Experimental results

compound, source, elastic constant C12 [GPa]
"CdF2 (Fm-3m, fluorite, 300 K)", experimental, 68